Reported measurements

- KNbO3 (orthorhombic perovskite (mm2), along c): static permittivity (experimental) 40
- K0.5Na0.5Nb0.97Sb0.03O3 (ceramic, perovskite, textured, F001 97%): static permittivity (experimental) 382
- Pb(Sc0.29Nb0.29Ti0.42)O3 (perovskite, 33 component, constant stress, morphotropic phase boundary composition): static permittivity (experimental) 2500
- Na0.5K0.5NbO3 (component 33, poled): static permittivity (experimental) 496
- MgWO4 (ceramic, at microwave frequency, sintered at 1050 C): static permittivity (experimental) 13.5
- TeO2 (paratellurite, 298 K): static permittivity (experimental) 23.4
- MgAl2O4 (Fd-3m, spinel, at 300 GHz): static permittivity (experimental) 8.377
- MnWO4 (at 5-500 kHz, along b, 298 K): static permittivity (experimental) 14.3
- Ba6Ta4TiO18 (ceramic, microwave frequency): static permittivity (experimental) 29.3
- (NH4)H2PO4 (clamped, high frequency, along c): static permittivity (experimental) 14
- La3Ga5SiO14 (P321, langasite, along c): static permittivity (experimental) 50.7
- LiMgPO4 (ceramic, microwave frequency, tape sintered at 950 C): static permittivity (experimental) 6.4